Measured properties

Sr3P2 (298 K) by measurement -> formation enthalpy -152 kcal/mol
CsBH4 (Fm-3m, face-centred cubic, 298 K) by measurement -> formation enthalpy -63 kcal/mol
CsCl (Pm-3m, CsCl type, 298 K) by measurement -> formation enthalpy -106.3 kcal/mol
MnS (α, 298 K) by measurement -> formation enthalpy -51.2 kcal/mol
Sb2O3 by measurement -> formation enthalpy -167.4 kcal/mol
SrSe (298 K) by measurement -> formation enthalpy -92.2 kcal/mol
AgP3 (298 K) by measurement -> formation enthalpy -16.5 kcal/mol
Mg2C3 (298 K) by measurement -> formation enthalpy 17 kcal/mol